Er (conical) | experimental | magnetic order ferromagnetic
EuCr0.5Ta0.5O3 (perovskite) | experimental | magnetic order ferrimagnetic
Fe3(PO4)2(H2O)8 (vivianite) | experimental | magnetic order antiferromagnetic
Cr36Mn64 | experimental | magnetic order antiferromagnetic
Sm2CuO4 (non-collinear, Cu sublattice) | experimental | magnetic order antiferromagnetic
CoCrFeNiAl1.25 (also ferromagnetic at 300 K) | experimental | magnetic order ferromagnetic
Ce | experimental | magnetic order antiferromagnetic
Gd2Ti2O7 (Fd-3m, pyrochlore, complex long-range order) | experimental | magnetic order antiferromagnetic
Mn1.77Sn (P63/mmc, Ni2In type) | experimental | magnetic order ferrimagnetic
Pr0.5Sr0.5MnO3 (low-temperature insulating phase) | experimental | magnetic order antiferromagnetic
Cr (bcc, incommensurate spin-density wave) | experimental | magnetic order antiferromagnetic
UPt (weak itinerant ferromagnet) | experimental | magnetic order ferromagnetic
Sr2CuO3 (Immm) | experimental | magnetic order antiferromagnetic
ErFe9Mn3 (I4/mmm, polycrystal, ThMn12 type, nominal composition) | experimental | magnetic order ferrimagnetic
TbCr2Si2 | experimental | magnetic order antiferromagnetic
Tm (antiphase domains, 4 moments up and 3 down, 4.2 K) | experimental | magnetic order ferrimagnetic
FePd3 (Pm-3m, Cu3Au type, atomically ordered) | experimental | magnetic order ferromagnetic
TlNiF3 (P63/mmc, 6H) | experimental | magnetic order ferrimagnetic
CoF2 (small ferromagnetic moment frequently present) | experimental | magnetic order antiferromagnetic
Ca3Cu3(PO4)4 | experimental | magnetic order ferromagnetic
FeCr2S4 (cubic) | experimental | magnetic order ferrimagnetic
FeO (rhombohedral, nonstoichiometric Fe_xO) | experimental | magnetic order antiferromagnetic
Cr2BeO4 (Pnma, helical) | experimental | magnetic order antiferromagnetic
Nd2S3 (α) | experimental | magnetic order antiferromagnetic
MnNiSi (at low temperature) | experimental | magnetic order ferromagnetic
TbNi4B (1.6 K) | experimental | magnetic order ferrimagnetic
MnNi3 (Pm-3m, AuCu3 type, atomically ordered) | experimental | magnetic order ferromagnetic
LaSr2Mn2O7 (layered (A-type) order at low temperature) | experimental | magnetic order antiferromagnetic
Sr2FeMoO6 (ordered perovskite) | experimental | magnetic order ferrimagnetic
HoCo2Ge2 | experimental | magnetic order antiferromagnetic
Ba3Mg2Fe24O41 (Z-type hexagonal ferrite) | experimental | magnetic order ferrimagnetic
KCrF3 (tetragonally distorted perovskite, A-type) | experimental | magnetic order antiferromagnetic